Reported measurements

LiPb (Pm-3m, powder, CsCl (B2) type) by measurement -> unit cell a = 3.53 Å
BaNaP3O9 by measurement -> unit cell a = 11.13 Å, b = 12.32 Å, c = 5.8 Å
Pb2B2S5 (monoclinic) by measurement -> unit cell a = 6.5 Å, b = 6.65 Å, c = 17.68 Å
TaC0.95 (Fm-3m, B1 (NaCl type)) by measurement -> unit cell a = 4.45 Å
Zr (hexagonal) by measurement -> unit cell c = 5.15 Å
La(OH)3 (hexagonal) by measurement -> unit cell a = 6.52 Å, c = 3.86 Å
BaCl2 (Fm-3m, fluorite) by measurement -> unit cell a = 7.34 Å
Li2CeGe (orthorhombic) by measurement -> unit cell a = 18.73 Å, b = 6.92 Å, c = 4.51 Å
W2C (hexagonal) by measurement -> unit cell a = 3 Å, c = 4.72 Å
Pb9Sb22S42 (zinkenite, hexagonal) by measurement -> unit cell a = 44.11 Å
Ni(OH)1.5Br0.5 (P-3m1, CdI2 type (C6)) by measurement -> unit cell a = 3.18 Å, c = 5.83 Å
TiIr (monoclinic) by measurement -> unit cell a = 2.99 Å, b = 2.88 Å, c = 3.52 Å